Values from experiment

- Cu3Sm(SeO3)2O2Cl (Pmmn, francisite): magnetic order (lab-measured) antiferromagnetic
- YCu3Cr4O12 (quadruple perovskite): magnetic order (lab-measured) antiferromagnetic
- BiFeO3 (298 K): magnetic order (lab-measured) antiferromagnetic
- RbFeF4 (powder, β, 4.2 K): magnetic order (lab-measured) antiferromagnetic
- Ho (P63/mmc, cph, conical): magnetic order (lab-measured) ferromagnetic
- La2CuO4 (low temperature orthorhombic): magnetic order (lab-measured) antiferromagnetic
- FeOHSO4 (Pnma, powder, noncollinear, two wave vectors, a,2b,2c magnetic cell, 4.2 K): magnetic order (lab-measured) antiferromagnetic
- Nd2Fe14Co3 (R-3m, polycrystal, rhombohedral Th2Zn17 type): magnetic order (lab-measured) ferromagnetic
- DyNiSn: magnetic order (lab-measured) antiferromagnetic
- SmBa2Cu3O7 (Sm moments, below 0.6 K): magnetic order (lab-measured) antiferromagnetic
- YbAs (Fm-3m, NaCl type, type III): magnetic order (lab-measured) antiferromagnetic
- Bi0.5Ca0.5MnO3: magnetic order (lab-measured) antiferromagnetic
- MoI3: magnetic order (lab-measured) antiferromagnetic
- FeRh (298 K): magnetic order (lab-measured) antiferromagnetic
- Fe2Mo3O8 (P63mc): magnetic order (lab-measured) antiferromagnetic
- Sn2Mn2O7 (P2/m, monoclinic layered perovskite): magnetic order (lab-measured) ferromagnetic
- LaFe11.4Si1.6 (Fm-3c, NaZn13 type): magnetic order (lab-measured) ferromagnetic
- Fe2O3 (α, hematite, below Morin transition at 260 K; weakly ferromagnetic (canted) above): magnetic order (lab-measured) antiferromagnetic
- Cr (Im-3m, bcc, sinusoidal spin density wave, long-period modulation): magnetic order (lab-measured) antiferromagnetic
- CePd0.4Rh0.6 (Cmcm, CrB type): magnetic order (lab-measured) ferromagnetic
- Ho(Rh0.85Ir0.15)4B4 (inferred from anomaly shape): magnetic order (lab-measured) ferromagnetic
- U(Ni0.75Cu0.25)2Ge2 (I4/mmm, ThCr2Si2 type): magnetic order (lab-measured) antiferromagnetic
- Ru(NH3)5Cl3: magnetic order (lab-measured) antiferromagnetic
- HoRh2Si2 (I4/mmm, ThCr2Si2 type): magnetic order (lab-measured) antiferromagnetic
- CoF2 (tetragonal, collinear): magnetic order (lab-measured) antiferromagnetic
- NaMnF4: magnetic order (lab-measured) antiferromagnetic
- Ni(IO3)2(H2O)2 (Pbca, β, canted by 1.5 degrees, weak spontaneous moment): magnetic order (lab-measured) antiferromagnetic
- Lu2Fe17 (below 100 K): magnetic order (lab-measured) ferromagnetic
- Fe1.5Cr(CN)6(H2O)7.5 (before irradiation): magnetic order (lab-measured) ferromagnetic
- LaFeO3 (Pnma, orthorhombic perovskite, Pbnm): magnetic order (lab-measured) antiferromagnetic
- UPt3 (weak, very small moments, finite correlation length): magnetic order (lab-measured) antiferromagnetic
- Cr (α): magnetic order (lab-measured) antiferromagnetic